Values from experiment

According to lab measurements, CuInSe2 (effective barrier height, with Au) has a Schottky barrier for electrons of 0.36 eV.
In the laboratory, Si (film, n-type metal-induced-growth poly-Si, two-step sputtered, ideality factor about 1.5, approximate, with Au, 298 K) shows a Schottky barrier for electrons of 0.7 eV.
In the laboratory, GaSb (n-type; average where reported values spread, with Mg, 300 K) shows a Schottky barrier for electrons of 0.3 eV.
In the laboratory, Si (n-type; contact is a silicide of the listed metal, with Gd) shows a Schottky barrier for electrons of 0.37 eV.
According to lab measurements, Si (n-type Si, with Pd2Si) has a Schottky barrier for electrons of 0.74 eV.
In the laboratory, ZnS (n-type, with Cu, 300 K) shows a Schottky barrier for electrons of 1.75 eV.
According to lab measurements, SiC (F-43m, (100) face, 3C, as deposited, grown on 3C-SiC, with Pt) has a Schottky barrier for electrons of 0.77 eV.
In the laboratory, ZnO ((0001) face, n-type, Zn-terminated, sulfide-treated surface, ideality factor 1.51, with Pt) shows a Schottky barrier for electrons of 0.79 eV.
In the laboratory, Si (n-type, with Cu, 300 K) shows a Schottky barrier for electrons of 0.58 eV.
According to lab measurements, CdTe (vacuum cleaved, with Au, 300 K) has a Schottky barrier for electrons of 0.6 eV.
According to lab measurements, Si ((111) face, n-type, effective zero-bias barrier of one diode, unreconstructed (1x1) interface, with Ag) has a Schottky barrier for electrons of 0.74 eV.
In the laboratory, Si (lightly doped n-type, with V) shows a Schottky barrier for electrons of 0.55 eV.
In the laboratory, CdTe (n-type, with Ag, 300 K) shows a Schottky barrier for electrons of 0.81 eV.
According to lab measurements, Si ((111) face, n-type Si, polycrystalline metal, with MnSi) has a Schottky barrier for electrons of 0.76 eV.
In the laboratory, SiC (P63mc, 4H, Si-face, bilayer graphene contact, electron-beam irradiation, with C) shows a Schottky barrier for electrons of 0.58 eV.
In the laboratory, Si (n-type, highest reported value, with Pt2Si) shows a Schottky barrier for electrons of 0.78 eV.
In the laboratory, GaAs (n-type, CE surface, with Al, 300 K) shows a Schottky barrier for electrons of 0.8 eV.
In the laboratory, Si ((100) face, n-type, with TiN) shows a Schottky barrier for electrons of 0.55 eV.
In the laboratory, SiC (P63mc, (000-1) face, 6H, n-type, C-face, contact annealed at 400 C, with Ni) shows a Schottky barrier for electrons of 1.66 eV.
In the laboratory, SiO2 (amorphous, film, zero oxide field, with Ni) shows a Schottky barrier for electrons of 3.7 eV.
According to lab measurements, GaAs ((111) face, n-type, CE surface, with Au, 300 K) has a Schottky barrier for electrons of 0.99 eV.
According to lab measurements, SiC (P63mc, 4H, n-type, unannealed contact, with Ti) has a Schottky barrier for electrons of 0.95 eV.
In the laboratory, SrTiO3 (Nb-doped, 0.5 wt%, with SrRuO3, 298 K) shows a Schottky barrier for electrons of 1.31 eV.
In the laboratory, Si ((111) face, type B epitaxial interface, possibly 8-fold, with CoSi2) shows a Schottky barrier for electrons of 0.67 eV.
In the laboratory, Si ((100) face, emitter diode of spin-valve transistor, with Au, 290 K) shows a Schottky barrier for electrons of 0.81 eV.
According to lab measurements, Si ((100) face, n-type, zero-field barrier, contact annealed at 300 C for 1 h, with Ir, 298 K) has a Schottky barrier for electrons of 0.93 eV.
In the laboratory, SiC (P63mc, 6H, n-type, oxide-like interface layer suspected, with Cr) shows a Schottky barrier for electrons of 1.32 eV.
According to lab measurements, CdS (n-type, chemically prepared surface, with Cu, 300 K) has a Schottky barrier for electrons of 0.5 eV.
According to lab measurements, InP ((110) face, n-type, chemically etched surface, with Au, 300 K) has a Schottky barrier for electrons of 0.5 eV.
According to lab measurements, SiC (P63mc, 4H, annealed contact, homogeneous barrier from Tung's model, with W) has a Schottky barrier for electrons of 1.28 eV.
In the laboratory, GaAs (e-beam contact, annealed at 450 C, heavily doped n-type, with Ta, 298 K) shows a Schottky barrier for electrons of 0.975 eV.
In the laboratory, ZnS (n-type, with Au, 300 K) shows a Schottky barrier for electrons of 2 eV.